Experimental results

According to lab measurements, Hg (γ, partial transformation by tensile strain at liquid-helium temperature) has a superconducting temperature of 3.74 K.
According to lab measurements, YBa2Cu3O6.5 (Pmmm) has a superconducting temperature of 60 K.
According to lab measurements, SnMo5S6 has a superconducting temperature of 13.4 K.
In the laboratory, Ba(Fe0.92Co0.08)2As2 (non-annealed) shows a superconducting temperature of 20 K.
According to lab measurements, ZrB has a superconducting temperature of 2.82 K.
In the laboratory, LiFeAs (undoped) shows a superconducting temperature of 18 K.
According to lab measurements, YBa2Cu3O7 (film, 4.3 um PLD film, SrTiO3 buffer grown at 700 C) has a superconducting temperature of 89 K.
In the laboratory, Eu1.88Ce0.12CuO4 (onset, approximate) shows a superconducting temperature of 11 K.
In the laboratory, YNi2B2C (film, approximate, c-axis aligned sputtered and annealed film) shows a superconducting temperature of 15 K.
According to lab measurements, La1.85Sr0.15CuO4 (film, epitaxial film on SrTiO3, in-plane tensile strain) has a superconducting temperature of 26 K.
According to lab measurements, Nb0.3Ti0.7 has a superconducting temperature of 9.2 K.
In the laboratory, W (approximate value) shows a superconducting temperature of 0.015 K.